{"formula": "NaAgMoO4 (ceramic, spinel-like, microwave, sintered at 400 C)", "source": "lab-measured", "static permittivity": 7.9}
{"formula": "Li0.25Nd0.75Mg0.25Ti0.75O3 (Pnma, ceramic, perovskite, microwave frequency, 98.5% dense)", "source": "lab-measured", "static permittivity": 43.2}
{"formula": "Sr0.5Ba0.5Nb2O6 (constant strain (clamped), along polar axis, along c)", "source": "lab-measured", "static permittivity": 286}
{"formula": "CuBr (at 0.5 MHz, 293 K)", "source": "lab-measured", "static permittivity": 8}
{"formula": "NdBO3 (ceramic, at microwave frequency)", "source": "lab-measured", "static permittivity": 11}
{"formula": "CuGaS2 (clamped, along c)", "source": "lab-measured", "static permittivity": 10}
{"formula": "Ba2NaNb5O15 (small AC field, along c, 298 K)", "source": "lab-measured", "static permittivity": 51}
{"formula": "NaCl (Fm-3m, rock salt, at high radio frequency)", "source": "lab-measured", "static permittivity": 5.55}
{"formula": "SiO2 (amorphous, vitreous silica, at 1 kHz, synthetic Type III, 573 K)", "source": "lab-measured", "static permittivity": 3.86}
{"formula": "Al2O3 (R-3c, ceramic, α, Lucalox dense alumina, 298 K)", "source": "lab-measured", "static permittivity": 9.9}
{"formula": "MnWO4 (at 5 to 500 kHz, along c, 298 K)", "source": "lab-measured", "static permittivity": 16.5}
{"formula": "AlN (film, clamped, sputtered film on Si, along c)", "source": "lab-measured", "static permittivity": 10.2}
{"formula": "Pb0.5Ca0.5ZrO3 (ceramic, at microwave frequency)", "source": "lab-measured", "static permittivity": 74}
{"formula": "Bi5Ti3FeO15 (film, at 1.0 MHz, before fatigue cycling)", "source": "lab-measured", "static permittivity": 783}
{"formula": "Ba2EuSbO6 (Fm-3m, at 1 MHz)", "source": "lab-measured", "static permittivity": 16.3}
{"formula": "BaF2", "source": "lab-measured", "static permittivity": 6.94}